Laboratory data

formula	resistivity (measured) [μΩ cm]
Co (α, 273 K)	5.06
Ni86Fe14 (298 K)	15